composition, source, activation energy of diffusion [eV]
Ge (for Ga), measured, 3.14
"Fe (α, dilute, for C)", measured, 0.87
"Lu (P63/mmc, polycrystal, hcp, for H)", measured, 0.57
"Al (fcc, for Al)", measured, 1.3971
"AgCl (in 1 torr Cl2, for Au, 533 to 713 K)", measured, 0.47
"Fe (Im-3m, bcc, for C)", measured, 0.906
"Nb (for N, 423 to 573 K)", measured, 1.51
"Ta (dilute limit, for T)", measured, 0.162